Reported measurements

- TaC0.99 (298 K): heat capacity (experimental) 8.764 cal/(mol K)
- PtTe (298 K): heat capacity (experimental) 11.93 cal/(mol K)